Measurements on CdCl2 (298 K) yield a standard entropy of 28 cal/(mol K). Measurements on Gd (298.15 K) yield a standard entropy of 16 cal/(mol K). Measurements on V2O5 (orthorhombic, 298 K) yield a standard entropy of 31 cal/(mol K). By experiment, one obtains for Cu5FeS4 (bornite, 298 K) a standard entropy of 99 cal/(mol K). Measurements on FeOOH (goethite (α), 298 K) yield a standard entropy of 14 cal/(mol K). Measurements on CaFe2O4 (298 K) yield a standard entropy of 35 cal/(mol K). By experiment, one obtains for BeCl2 (298 K) a standard entropy of 18 cal/(mol K). By experiment, one obtains for S (monoclinic, 298 K) a standard entropy of 7.8 cal/(mol K). By experiment, one obtains for Mg2SiO4 (298 K) a standard entropy of 23 cal/(mol K). Measurements on BiCl3 (298 K) yield a standard entropy of 41 cal/(mol K). By experiment, one obtains for Sn (Fd-3m, grey, 298 K) a standard entropy of 10 cal/(mol K). By experiment, one obtains for Cs (298.15 K) a standard entropy of 20 cal/(mol K). By experiment, one obtains for Mg2Ge (298 K) a standard entropy of 21 cal/(mol K). By experiment, one obtains for Mn (β, 298 K) a standard entropy of 8.2 cal/(mol K). Measurements on NaBrO3 (298 K) yield a standard entropy of 31 cal/(mol K). By experiment, one obtains for VO2 (monoclinic, 298 K) a standard entropy of 12 cal/(mol K). By experiment, one obtains for Ni (Fm-3m, fcc, 298 K) a standard entropy of 7.1 cal/(mol K). By experiment, one obtains for TaC (6.26% total carbon, free carbon content uncertain, 298.15 K) a standard entropy of 10 cal/(mol K). By experiment, one obtains for SiO2 (β-quartz, low-temperature form, stable below 848 K, 298 K) a standard entropy of 10 cal/(mol K). By experiment, one obtains for As2S3 (orpiment, 298 K) a standard entropy of 39 cal/(mol K). Measurements on MnCO3 (precipitated, 298 K) yield a standard entropy of 24 cal/(mol K). Measurements on CdCl2(H2O) (298 K) yield a standard entropy of 41 cal/(mol K). Measurements on Cr23C6 (298 K) yield a standard entropy of 152 cal/(mol K). Measurements on SeO2 (298 K) yield a standard entropy of 16 cal/(mol K).